compound, source, refractive index
"V2O5(H2O)3 (at 589 nm, navajoite, monoclinic, single value)", experimental, 2
"AsS (at 589 nm, realgar, least principal value)", experimental, 2.5
"SiO2 (amorphous, silica glass, fibre)", experimental, 1.5
"MgCa3(SiO4)2 (at 589 nm, middle principal value)", experimental, 1.7
"MgCl2(H2O)6 (at 589 nm, bischofite, single value)", experimental, 1.5
"SiO2 (amorphous, at 3370 nm, vitreous silica, type III silica, 299 K)", experimental, 1.4
"AlAs (F-43m, zincblende, at photon energy near the band gap, 298 K)", experimental, 3.2
"ZnGeP2 (at 4700 nm, in the basal plane)", experimental, 3.1
"SnO2 (P42/mnm, at 589 nm, cassiterite, single listed index)", experimental, 2
"Cu(UO2)2(AsO4)2(H2O)8 (at 589 nm, metazeunerite, water content given as 5-8 H2O, along c)", experimental, 1.6
"SiO2 (P42/mnm, at 589 nm, stishovite, along c)", experimental, 1.8
"KH2PO4 (at 1064 nm, along c)", experimental, 1.5
"Mn16(AsO2OH)3(Si12O30)(OH)14 (at 589 nm, schallerite, in the basal plane)", experimental, 1.7
"AgCl (at 589 nm, synthetic, 297 K)", experimental, 2.1
"RbAuCl4 (at 589 nm, middle principal value)", experimental, 1.8
"Na2Fe5Si8O22(OH)2 (at 589 nm, riebeckite, least principal value)", experimental, 1.7